Values from experiment

| composition | density [g/cm³], experimental |
|---|---|
| TiO2 (P42/mnm, rutile, synthetic gem, specific gravity) | 4.26 |
| Fe4(PO4)3(OH)3(H2O)5 (tinticite, calculated from X-ray cell) | 2.97 |
| ZnS (P63mc, wurtzite 2H) | 4.089 |
| YSi2 (α) | 4.52 |
| Co9S8 (Fm-3m, pentlandite) | 5.34 |
| CrBe12 | 2.437 |
| Y (293 K) | 4.472 |
| CaC2 (tetragonal) | 2.21 |